Measured properties

Measurements on GaAs (n-type, reactive-ion etched surface, mean of main distribution, with Au, 298 K) yield a Schottky barrier for electrons of 0.81 eV.
By experiment, one obtains for Si (n-type Si, epitaxial CoSi2, with CoSi2) a Schottky barrier for electrons of 0.64 eV.
By experiment, one obtains for Si ((111) face, clean cleaved surface, with Ni) a Schottky barrier for electrons of 0.74 eV.
Measurements on GaAs (with Ag, 300 K) yield a Schottky barrier for electrons of 0.88 eV.
Measurements on In0.46Ga0.54P (film, zero bias, interface layer present, with In, 300 K) yield a Schottky barrier for electrons of 0.61 eV.
Measurements on Ge (vacuum-cleaved, with Au) yield a Schottky barrier for electrons of 0.45 eV.
By experiment, one obtains for Ge (with Al) a Schottky barrier for electrons of 0.45 eV.
By experiment, one obtains for CdS (n-type, with Cu, 300 K) a Schottky barrier for electrons of 0.5 eV.
By experiment, one obtains for CdS (chemically prepared surface, with Pt, 298 K) a Schottky barrier for electrons of 1.1 eV.
By experiment, one obtains for Si (n-type, with Au) a Schottky barrier for electrons of 0.82 eV.
Measurements on GaAs ((100) face, n-type, with Mg) yield a Schottky barrier for electrons of 0.62 eV.
By experiment, one obtains for InP (with Au) a Schottky barrier for electrons of 0.5 eV.
Measurements on ZnSe (n-type, with Pt, 300 K) yield a Schottky barrier for electrons of 1.4 eV.
Measurements on Si ((111) face, (7x7)i interface, laterally homogeneous, with Na) yield a Schottky barrier for electrons of 0.54 eV.
By experiment, one obtains for Si (Gd/Si interface reacted by annealing at 350 C, with GdSi2) a Schottky barrier for electrons of 0.4 eV.
Measurements on CdTe (n-type; average where reported values spread, with In, 300 K) yield a Schottky barrier for electrons of 0.69 eV.
Measurements on Hg0.3Cd0.7Te ((111) face, I:KI:HBr etched surface, with Pd, 293 K) yield a Schottky barrier for electrons of 0.695 eV.
By experiment, one obtains for GaAs ((100) face, n-type, MBE As-rich surface, thick Ga layer, with Ga) a Schottky barrier for electrons of 1.05 eV.
By experiment, one obtains for Ag2S (film, oxide or sulphide film on metal contact, with Ag) a Schottky barrier for electrons of 0.36 eV.
By experiment, one obtains for Si (with YbSi1.8) a Schottky barrier for electrons of 0.3 eV.
By experiment, one obtains for In0.1Ga0.9N (film, 6e+17 carriers per cm³, n-type, Ir/Au bilayer contact, as-deposited, with Ir) a Schottky barrier for electrons of 0.73 eV.
By experiment, one obtains for Si ((001) face, n-type; extrapolated to ideality factor 1.01, not corrected for image-force lowering; from I/V at 100-350 K, with Au) a Schottky barrier for electrons of 0.85 eV.
By experiment, one obtains for GaN (film, unintentionally doped n-type, approximate, excess current neglected, with Pt) a Schottky barrier for electrons of 0.8 eV.
Measurements on In0.53Ga0.47As (with Au) yield a Schottky barrier for electrons of 0.2 eV.